The gap in Na6Cd7S10 amounts to around 2.62 eV. The valence and conduction bands of Na8Pb2(Ge2S6)2 are separated by approximately 2.43 eV.